Laboratory data

compound	unit cell (lab-measured)
Cu2Pb7(SO4)4(SiO4)2(OH)2 (wherryite)	c = 9.17 Å
Ce (P63/mmc, dhcp, along c)	c = 11.92 Å